As measured, Ni (furnace cooled, along [111], 298 K) is found to have a saturation magnetostriction of -24 10⁻⁶.